Measured properties

Q: What Debye temperature has been measured for N (solid, low-temperature value)?
A: 79 K.

Task: give the experimental result for C (diamond, fit to entire heat capacity curve, calorimetric).
Answer: Debye temperature 1860 K

Task: give the experimental result for In (measured at about half the Debye temperature).
Answer: Debye temperature 108 K

Q: What Debye temperature has been measured for Cr (from liquid-helium-range heat capacity, calorimetric)?
A: 630 K.

Q: What Debye temperature has been measured for Er (value at 0 K, elastic)?
A: 188 K.

Q: What Debye temperature has been measured for GdNi (Cmcm, polycrystal, CrB type, Debye plus linear term fitted above Curie point, calorimetric)?
A: 205 K.

Task: give the experimental result for Hg (solid, calorimetric).
Answer: Debye temperature 90 K

Q: What Debye temperature has been measured for Fe0.9862W0.0138 (minor C, Si, Mn, 0.27% Ni impurities, elastic, 298 K)?
A: 458 K.

Q: What Debye temperature has been measured for Ne (solid, calorimetric)?
A: 75 K.

Q: What Debye temperature has been measured for Ge (Fd-3m, diamond, calorimetric)?
A: 400 K.

Q: What Debye temperature has been measured for Si (fitted where Cv is about half the Dulong-Petit value, calorimetric)?
A: 625 K.

Q: What Debye temperature has been measured for Pb (fcc, bulk metal, resistivity, 8 to 293 K)?
A: 85 K.